Reported measurements

ErAl3 (R-3m, α, for Er, 2.15 K) by measurement -> ordered moment 6.15 μB
TmCrO3 (distorted perovskite, low-temperature saturated moment, for Tm) by measurement -> ordered moment 0.8 μB
KNiF3 (perovskite, for Ni) by measurement -> ordered moment 1.9 μB
ErRh1.1Sn3.6 (well below 0.46 K, no long-range order seen by neutrons, for Er) by measurement -> ordered moment 7.5 μB
UO2 (Fm-3m, fluorite, for U, 5 K) by measurement -> ordered moment 1.78 μB
ErAl2 (for Er) by measurement -> ordered moment 8.8 μB
HoFeO3 (Pnma, for Ho, 1.25 K) by measurement -> ordered moment 7.25 μB
KMnF3 (P4/mbm, tetragonal, for Mn, 4.2 K) by measurement -> ordered moment 5.06 μB
La0.6Sr0.4FeO2.830 (powder, air-quenched from 1300 C, for Fe, 298 K) by measurement -> ordered moment 3.26 μB
Ni2.07Mn0.93Ga (5M modulated martensite, for Mn, 220 K) by measurement -> ordered moment 2.86 μB
Mn3.5Co0.5N (Pm-3m, powder, antiperovskite, corner 1a site shared by Mn(II) and Co, site average, collinear ferrimagnetic phase, for Mn, along [111], 300 K) by measurement -> ordered moment 1.2 μB
Mn2Sb0.7As0.3 (powder, tetragonal, Mn(II) site, antiferromagnetic state, for Mn, 298 K) by measurement -> ordered moment 2.8 μB
CeRu2Al10 (for Ce) by measurement -> ordered moment 0.4 μB
LaErO3 (Pnma, for Er, 1.5 K) by measurement -> ordered moment 6.34 μB
TmVO3 (distorted perovskite, low-temperature saturated moment, for Tm) by measurement -> ordered moment 2.1 μB
Cr (Im-3m, bcc, for Cr) by measurement -> ordered moment 0.5 μB
Mn3ZnC (tetragonal (c/a < 1), Mn(III) face site, spiral phase below 233 K, for Mn) by measurement -> ordered moment 1.6 μB
TbNiGe2 (Cmcm, CeNiSi2 type, for Tb) by measurement -> ordered moment 8.8 μB
NiMn (tetragonal, for Mn) by measurement -> ordered moment 4 μB
CsCrCl3 (for Cr) by measurement -> ordered moment 3.2 μB
Mn (α, site I, for Mn) by measurement -> ordered moment 1.9 μB
CoPd (for Co) by measurement -> ordered moment 1.97 μB
PbCuSO4(OH)2 (approximate; incommensurate helical structure, for Cu, 1.7 K) by measurement -> ordered moment 0.5 μB
Mn5Ge2 (κ, second Mn sublattice, for Mn) by measurement -> ordered moment 2.02 μB